Measured properties

When Fe (0 K limit, elastic) is measured, the Debye temperature is 477 K.

Researchers measured Au (Debye fit where heat capacity is half the Dulong-Petit value, calorimetric) and found that its Debye temperature is 170 K.

When Al64Cu20Ru15Si1 (icosahedral quasicrystal, Mackay-type, calorimetric) is measured, the Debye temperature is 485 K.

When Al70.5Pd21Re6.5Mn2 (icosahedral quasicrystal, Mackay-type, calorimetric) is measured, the Debye temperature is 440 K.

Researchers measured Ti3GeC2 (312 MAX phase, elastic) and found that its Debye temperature is 725 K.

Researchers measured Cu (θ_D(-2), from the inverse-second frequency moment) and found that its Debye temperature is 317 K.

When CeCu2Si2 (approximate) is measured, the Debye temperature is 200 K.

When TaC (computed per mole of metal atoms only, calorimetric) is measured, the Debye temperature is 489 K.

When NaCl (Fm-3m, rock salt, Debye fit to specific heat over the temperature range, calorimetric, 25 to 664 K) is measured, the Debye temperature is 281 K.

Researchers measured CaF2 (calorimetric) and found that its Debye temperature is 475 K.

Researchers measured Ni (moderate-temperature value) and found that its Debye temperature is 375 K.

Researchers measured Se (low-temperature limit, calorimetric) and found that its Debye temperature is 152 K.